composition & method & heat of adsorption [eV] \\
\hline
W ((100) face, single W adatom on W surface, for W) & experiment & 7 \\